By experiment, one obtains for AgMnO4 (monoclinic (H0_9)) a unit cell of a = 5.64 Å, b = 8.33 Å, c = 7.12 Å.
By experiment, one obtains for Ba3Sc(PO4)3 (I-43d, powder, eulytite) a unit cell of a = 10.39 Å.
Measurements on Na2Sr2Al2(PO4)F9 (bøggildite, monoclinic) yield a unit cell of c = 18.58 Å.
By experiment, one obtains for Ca10Y0.333(VO4)7 (R3c, powder, whitlockite type) a unit cell of a = 10.81 Å, c = 37.92 Å.
Measurements on MnNa3P3O10(H2O)12 yield a unit cell of a = 15.13 Å, b = 9.32 Å, c = 14.76 Å.
By experiment, one obtains for NaNbO2F (powder, orthorhombic) a unit cell of a = 5.51 Å, b = 5.52 Å, c = 7.82 Å.
Measurements on Fe4N (γ', N-poor limit, 5.29 mass% N) yield a unit cell of a = 3.78 Å.
Measurements on Ag2S (argentite, II, cubic, 462 K) yield a unit cell of a = 4.87 Å.
By experiment, one obtains for Ge4Bi2Te7 (trigonal) a unit cell of c = 73.13 Å.
By experiment, one obtains for EuS (Fm-3m, NaCl type, 298 K) a unit cell of a = 5.97 Å.
Measurements on U3O7 (α, tetragonal) yield a unit cell of a = 5.47 Å, c = 5.4 Å.
Measurements on Mn3GeN0.75 (I4/mcm, Cr3AsN type, tetragonal) yield a unit cell of a = 5.42 Å, c = 8.07 Å.
Measurements on Ba7.5Al13Si29 (Pm-3n, type I clathrate, composition also given as Ba7.3Al14Si31) yield a unit cell of a = 10.64 Å.
Measurements on CdIn2S4 (Fd-3m, spinel) yield a unit cell of a = 10.86 Å.
Measurements on Sr0.75Ba0.25Nb2O6 (ceramic, tetragonal tungsten bronze, 300 K) yield a unit cell of a = 12.42 Å, c = 3.91 Å.
By experiment, one obtains for TiCr2 (P63/mmc, C14) a unit cell of c = 8.01 Å.
Measurements on Cu8GeS6 (argyrodite-type, phase II (orthorhombic), 298 K) yield a unit cell of a = 7.04 Å, b = 6.97 Å, c = 9.87 Å.
Measurements on Na3Sc2(PO4)3 (monoclinic, setting with gamma = 127.15 deg) yield a unit cell of a = 16.1 Å, b = 9.11 Å, c = 8.93 Å.
By experiment, one obtains for K2SrNi(NO2)6 (J2_1 or related structure) a unit cell of a = 10.49 Å.
By experiment, one obtains for SmCo4B a unit cell of a = 5.09 Å, c = 6.89 Å.
Measurements on Al77.5Co22.5 (decagonal quasicrystal, rounded period along tenfold axis, along c) yield a unit cell of c = 16 Å.
By experiment, one obtains for NaDySe2 (R-3m, α-NaFeO2 type, hexagonal axes) a unit cell of a = 4.12 Å, c = 20.83 Å.
By experiment, one obtains for Li0.5Fe2.5O4 (ordered structure) a unit cell of a = 8.34 Å.
By experiment, one obtains for Ca4(SiO4)(SO4)Cl2 a unit cell of a = 7.01 Å, b = 10.91 Å, c = 6.29 Å.
By experiment, one obtains for GaAs0.65Sb0.35 (film, vacuum evaporated) a unit cell of a = 5.81 Å.
Measurements on BaLaGa3O7 (gehlenite type, tetragonal, slightly off-stoichiometric Czochralski crystal) yield a unit cell of a = 8.16 Å, c = 5.4 Å.
Measurements on YCrO3 (GdFeO3-type orthorhombic perovskite, 298 K) yield a unit cell of a = 5.24 Å, b = 5.52 Å, c = 7.54 Å.
Measurements on GaSbO4 (P42/mnm, C4 (rutile) type) yield a unit cell of a = 4.6 Å, c = 3.04 Å.
By experiment, one obtains for Pb4S3I2 (polycrystal, orthorhombic high-pressure phase) a unit cell of a = 8.13 Å, b = 15.56 Å, c = 8.18 Å.
Measurements on Mn4Si (octagonal quasicrystal, period along the eightfold axis) yield a unit cell of c = 6.2 Å.
Measurements on GaPr (CrB type) yield a unit cell of a = 4.43 Å, b = 11.3 Å, c = 4.19 Å.
By experiment, one obtains for Cs2Ag2SnS4 (orthorhombic) a unit cell of a = 6.01 Å, b = 11.88 Å, c = 14.13 Å.